composition & method & melting point [K] \\
\hline
Nb2O5 (evaluated from enthalpy data, ±30 K, sample possibly impure) & experiment & 1785 \\
Ag2Se & experiment & 1170 \\
PF5 (triple point, 427 mm Hg) & experiment & 179.4 \\
Zn & experiment & 698 \\
Gd & experiment & 1598 \\
Ni (commercially pure nickel 200) & experiment & 1726 \\
SeF6 (under 1500 mm Hg) & experiment & 238.6 \\
InAs & experiment & 1215 \\
GeTe (p-type, Bi-doped) & experiment & 998 \\
KHSO4 & experiment & 492 \\
YCl3 (AlCl3 type) & experiment & 994 \\
ZrC & experiment & 3600 \\
(SiOCl2)4 & experiment & 350 \\
CsNO3 (I) & experiment & 690 \\
ZnSe & experiment & 1797 \\
Kr (solid, triple point) & experiment & 115.91 \\
HfO2 & experiment & 3026 \\
MgO (ceramic, 97% MgO, 1.2% SiO2) & experiment & 2978 \\
Nd (Im-3m, β, bcc) & experiment & 1283 \\
Yb2O3 (cubic) & experiment & 2645 \\
CoAl (cubic, melting or decomposition, not distinguished) & experiment & 1900 \\
PbBr2 & experiment & 644 \\
Ir & experiment & 2707 \\
U (cubic) & experiment & 1407 \\